Values from experiment

In the laboratory, Fe0.65Ni0.35 (Invar, Fe-36 wt% Ni) shows a thermal conductivity of 14 W/(m K).

In the laboratory, BeO (ceramic, 99.5% beryllia, 348 K) shows a thermal conductivity of 197 W/(m K).

According to lab measurements, C (Fd-3m, diamond, 293 K) has a thermal conductivity of 1800 W/(m K).

According to lab measurements, Fe2O3 (hematite, 296 K) has a thermal conductivity of 15 W/(m K).

According to lab measurements, Se (300 K) has a thermal conductivity of 2 W/(m K).

According to lab measurements, Si (polycrystal, dense, fine-grained, typical value, 373 K) has a thermal conductivity of 110 W/(m K).

According to lab measurements, PbSe (polycrystal, lattice part, n-type, doped with 0.34% PbCl2, spark plasma sintered, 300 K) has a thermal conductivity of 1.6 W/(m K).

According to lab measurements, SiO2 (amorphous, 973 K) has a thermal conductivity of 2.3 W/(m K).

In the laboratory, Zr (672 K) shows a thermal conductivity of 18 W/(m K).

In the laboratory, Al (80 K) shows a thermal conductivity of 430 W/(m K).

In the laboratory, BeO (ceramic, 99.5% pure, about 95% dense, 373 K) shows a thermal conductivity of 188 W/(m K).

According to lab measurements, C (monolayer, graphene, suspended CVD graphene, in the basal plane, 500 K) has a thermal conductivity of 1400 W/(m K).